## Ce2PbSe4 (p-type)
Experimental results
band gap: 1.3 eV

## GaAs (zincblende, direct, 0 K)
Experimental results
band gap: 1.5 eV

## GaSb (F-43m, zincblende, 300 K)
Experimental results
band gap: 0.7 eV

## CdTe (direct, approximate value)
Experimental results
band gap: 1.6 eV